Q: What unit cell has been measured for RbNiF3 (Pm-3m, cubic perovskite, metastable high-pressure phase)?
A: a = 4.08 Å.

Q: What unit cell has been measured for Cu2(OH)3Br (II, setting with c as layer stacking axis)?
A: a = 5.64 Å, c = 6.06 Å.